Values from experiment

As measured, Fe (Im-3m, α (bcc), dilute, alpha and delta ranges, 750-890 and 1400-1451 C, for S, 1023 to 1724 K) is found to have an activation energy of diffusion of 48.6 kcal/mol.